Laboratory data

Measurements on CdTe (F-43m, zincblende) yield a spin-orbit splitting of the valence band of 900 meV.